Values from experiment

Experiments find that CeRu2Al10 (YbFe2Al10 type, approximate value, for Ce, along c) has an ordered moment of 0.3 μB.

Experiments find that FeRh (Pm-3m, CsCl type, ferromagnetic phase, above transition, for Fe) has an ordered moment of 3.2 μB.

Experiment gives TbVO3 (Pnma, for Tb, 1.5 K) an ordered moment of 7.6 μB.

Experiments find that Pb2Sr2Tb0.5Ca0.5Cu3O8 (powder, for Tb) has an ordered moment of 8.8 μB.

Experiments find that Mn4N (ε, corner site Mn I (0,0,0), for Mn, 77 K) has an ordered moment of 3.85 μB.

Experiment gives TbMn2O5 (sinusoidal order, for Tb, 1.5 K) an ordered moment of 7.6 μB.

Experiments find that TlMnF4 (powder, for Mn, 1.34 K) has an ordered moment of 3.13 μB.

Experiments find that Fe2SiO4 (Pnma, fayalite, M1 site, canted, for Fe, 10 K) has an ordered moment of 3.88 μB.

Experiments find that Cr (maximum amplitude of spin-density wave, for Cr) has an ordered moment of 0.59 μB.

Experiment gives DyAl2 (Fd-3m, C15, for Dy) an ordered moment of 9.5 μB.

Experiment gives Tb3Fe5O12 (garnet, site C1, double umbrella structure, for Tb, 80 K) an ordered moment of 3.57 μB.

Experiments find that Pb2Sr2TbCu3O8 (powder, for Tb) has an ordered moment of 7.43 μB.

Experiment gives NdBa2Cu3O6.1 (Cu(1) chain site, low temperature, for Cu) an ordered moment of 0.46 μB.

Experiment gives Mn2SiO4 (Pnma, tephroite, O3 site, in applied magnetic field, for O, 20 K) an ordered moment of 0.26 μB.

Experiments find that MnSb (powder, form factor extrapolated to H = 0, for Mn, 293 K) has an ordered moment of 3.3 μB.

Experiments find that ErFe2Ni (powder, Er 6c site, 22 deg from c, for Er, 77 K) has an ordered moment of 6.64 μB.

Experiment gives Ba5Co5ClO13 (10H, central octahedral Co3+ site of triplet, approximate, for Co) an ordered moment of 0.38 μB.

Experiments find that Mn2Sb (site II, for Mn) has an ordered moment of 3.9 μB.

Experiments find that ErMn2O5 (Mn4+ site, helical order, for Mn, 1.5 K) has an ordered moment of 2.7 μB.

Experiment gives NdBa2Cu3O6.1 (Cu1 site, for Cu, in the basal plane) an ordered moment of 0.46 μB.

Experiments find that PrNiSi2 (Cmcm, CeNiSi2 type, for Pr) has an ordered moment of 3.09 μB.

Experiment gives FeNb3S6 (for Fe, along [001]) an ordered moment of 3.7 μB.

Experiments find that GdCoO3 (Pnma, for Gd) has an ordered moment of 7 μB.

Experiments find that Fe0.9Ni0.1 (polycrystal, disordered, for Fe, 298 K) has an ordered moment of 2.41 μB.

Experiments find that CeRh3B2 (for Ce) has an ordered moment of 0.56 μB.

Experiment gives NdMn2Ge1.6Si0.4 (powder, for Nd, 6 K) an ordered moment of 2.8 μB.

Experiments find that CaMnO3 (perovskite, for Mn) has an ordered moment of 2.6 μB.

Experiments find that NdNi2Ge2 (for Nd) has an ordered moment of 3.22 μB.

Experiment gives GdCo11.5Fe0.5B6 (h site, Fe-substituted Co sublattice, for Co, 4 K) an ordered moment of 0.71 μB.

Experiment gives Lu2Fe14B (P42/mnm, 8j2 site, for Fe, 77 K) an ordered moment of 2.9 μB.

Experiment gives CoAl0.1Fe1.9O4 (Fd-3m, powder, spinel, Co2+ on octahedral B site, for Co, 10 K) an ordered moment of 2.98 μB.

Experiments find that TbMnO3 (amplitude of incommensurate sine-wave modulation, for Mn, along b, 30 K) has an ordered moment of 2.6 μB.